Laboratory data

As measured, RuS2 (Pa-3, laurite, from X-ray cell) is found to have a density of 6.22 g/cm³.
As measured, CoAl2O4 (cubic) is found to have a density of 4.37 g/cm³.
As measured, CaCO3 (filler, printed as specific gravity) is found to have a density of 2.7 g/cm³.
NaNO3 was studied experimentally, and its density equals 2.261 g/cm³.